Experimental results

- Sm (4s, multiplet split, for Sm): core-level binding energy (measured) 347.2 eV
- Cu (2p3/2, for Cu): core-level binding energy (measured) 932.3 eV
- Nd (4d5/2, for Nd): core-level binding energy (measured) 121 eV
- Cu3BiS3 (wittichenite, 2p3/2, after surface cleaning, for Cu): core-level binding energy (measured) 932.23 eV
- Li2O (O 1s, in surface layer on cycled TiSnSb electrode, C 1s at 285.0 eV, for O): core-level binding energy (measured) 528.7 eV
- Cs (5p1/2, for Cs): core-level binding energy (measured) 14.1 eV
- CaTiO3 (2p3/2, for Ca): core-level binding energy (measured) 347.6 eV
- CaCO3 (1s, for O): core-level binding energy (measured) 531.4 eV
- ZrO2 (film, 3d5/2, surface oxide on Zr-C coating with 63 at.% C, for Zr, 298 K): core-level binding energy (measured) 183.1 eV
- Mn4B (powder, 1s, C 1s at 284 eV, for B): core-level binding energy (measured) 188.4 eV
- SnO2 (film, 3d5/2, nanocrystalline sol-gel film, for Sn): core-level binding energy (measured) 487.11 eV
- Rh (3p3/2, for Rh): core-level binding energy (measured) 496 eV
- CdS (film, S 2p3/2, chemical bath deposited film containing some oxide and hydroxide, for S): core-level binding energy (measured) 161.5 eV
- Pr (3p1/2, for Pr): core-level binding energy (measured) 1339 eV
- SnO2 (film, 3d5/2, for Sn): core-level binding energy (measured) 486.88 eV
- MoO3 (3d3/2, for Mo): core-level binding energy (measured) 235.8 eV